Reported measurements

| composition | formation enthalpy [kcal/mol], lab-measured |
|---|---|
| MnO2 (298 K) | -125.3 |
| FeO (nominal FeO) | -63.7 |
| AlP (298 K) | -39.3 |
| Sn2Na (298 K) | -20 |